As measured, NaNO3 (II, 298 K) is found to have a formation enthalpy of -112 kcal/mol.

Dy2O3 (298 K) was studied experimentally, and its formation enthalpy equals -446 kcal/mol.

Th3N4 (298 K) was studied experimentally, and its formation enthalpy equals -309 kcal/mol.

As measured, Th(SO4)2 (298 K) is found to have a formation enthalpy of -602 kcal/mol.

PbSO4 was studied experimentally, and its formation enthalpy equals -216 kcal/mol.

As measured, Na2SiO3 (298 K) is found to have a formation enthalpy of -360 kcal/mol.

BaCl2 (Pnma, PbCl2 type, 298 K) was studied experimentally, and its formation enthalpy equals -206 kcal/mol.

KClO3 (291 K) was studied experimentally, and its formation enthalpy equals -91 kcal/mol.

As measured, Re2N (298 K) is found to have a formation enthalpy of 1 kcal/mol.